Measured properties

composition, source, transition pressure [GPa]
"LaFeO3 (Pnma, powder, orthorhombic perovskite, Pbnm, to Ibmm perovskite, continuous second-order, approximate, 298 K)", experimental, 21
"AgNO3 (II-III phase boundary, 473 K)", experimental, 3.7